BaGeS3 (orthorhombic) by measurement -> unit cell a = 5.728 Å, b = 6.711 Å, c = 13.82 Å